Measured properties

Q: What hole mobility has been measured for GaN (film, 4.8e+17 carriers per cm³, p-type, periodically Mg delta-doped, on silicon)?
A: 9.6 cm²/(V s).

Task: give the experimental result for Sb2Se3 (lightly doped, 300 K).
Answer: hole mobility 45 cm²/(V s)

Task: give the experimental result for AlN (impure, low-resistivity material).
Answer: hole mobility 14 cm²/(V s)

Task: give the experimental result for GaAs (300 K).
Answer: hole mobility 420 cm²/(V s)

Q: What hole mobility has been measured for RhSb3 (Im-3, film, 1e+20 carriers per cm³, skutterudite, annealed film on sapphire, about 90 nm thick, Hall, 298 K)?
A: 30 cm²/(V s).

Task: give the experimental result for InSb (F-43m, zincblende, 300 K).
Answer: hole mobility 1250 cm²/(V s)

Task: give the experimental result for GaAs (2.3e+16 carriers per cm³, p-type, compensated, neutron-transmutation doped, annealed 830 C, Hall, 298 K).
Answer: hole mobility 360 cm²/(V s)

Task: give the experimental result for Cu2O (Pn-3m, cuprite).
Answer: hole mobility 57 cm²/(V s)